Band gap
- Nb5Ge3: 0 eV
- niobium indium carbide (Nb2InC): 0 eV